| compound | magnetic order, lab-measured |
|---|---|
| PuAsTe (P4/nmm, ZrSiS type) | ferromagnetic |
| Ho2PdSi3 (zero field) | antiferromagnetic |
| MnNCN | antiferromagnetic |
| La0.5Sr1.5MnO4 (K2NiF4 type) | antiferromagnetic |
| FePd | ferromagnetic |
| DyIrSi3 (incommensurate modulated) | antiferromagnetic |
| MnSe2 (monolayer) | ferromagnetic |
| CrPS4 (bulk) | antiferromagnetic |
| Fe2O3 (hematite, behaves like a ferrimagnet through lattice imperfections) | antiferromagnetic |
| MnAlGe (P4/nmm, Cu2Sb type) | ferromagnetic |
| Sr(Cu0.98Zn0.02)2O3 | antiferromagnetic |
| MnAs0.7Sb0.3 | ferromagnetic |